compound, source, thermal conductivity [W/(m K)]
Yb0.06Y2.94Al5O12 (149 K), experimental, 18.7
"SiO2 (amorphous, film, 300 nm BESOI oxide film, 300 K)", experimental, 0.66
"BeO (ceramic, ceramic of density 2.85 g/cm3)", experimental, 260
"La1.4Gd0.6Zr2O7 (Fd-3m, pyrochlore, 1073 K)", experimental, 0.9
"CeO2 (ceramic, bulk density 6.20 g/cm3, 310.9 K)", experimental, 11.5
"Al (polycrystal, >99.5% pure, annealed, 298 K)", experimental, 231
"KAl2(AlSi3O10)(OH)2 (muscovite, 298 K)", experimental, 1.7
Cu0.58Ni0.42 (273 K), experimental, 21.5
CuI (298 K), experimental, 1.68
"TiN (ceramic, 400 K)", experimental, 24
"Zn (in the basal plane, 298 K)", experimental, 120.4
"Ag6In4.4Sb61Te28.6 (film, crystalline)", experimental, 1.7
"Sn (I41/amd, β (tetragonal), 300 K)", experimental, 66
"Mo (bcc, 1273 K)", experimental, 101
CoSbS (298 K), experimental, 9.6
"C (graphite, oriented graphite, high-conductivity direction, in the basal plane)", experimental, 617
NaCl (673 K), experimental, 2.09
"UO2 (ceramic, 673 K)", experimental, 5.86
W (1996 K), experimental, 102
Yb0.12Y2.88Al5O12 (101 K), experimental, 25
"Pt (99.999%, annealed, 300 K)", experimental, 70
"MgSiO3 (enstatite, average of literature measurements, mostly 20-35 C, 298 K)", experimental, 4.5
"Bi (in the basal plane, 291 K)", experimental, 9.25
"Fe0.879Si0.121 (polycrystal, rapidly quenched, Fe-6.5 wt% Si, 304 K)", experimental, 18.8
Cu (solid), experimental, 380
"TaB2 (ceramic, 473 K)", experimental, 13.9
TiO2 (298 K), experimental, 8.37
"Cu (residual resistivity ratio 100, 70 K)", experimental, 603.6
"CoAs3 (Im-3, polycrystal, 5.7e+17 carriers per cm³, skutterudite, total, p-type, hot-pressed, 99.6% dense, 298 K)", experimental, 12.5
"W (nominal value of certified reference material, 293 K)", experimental, 172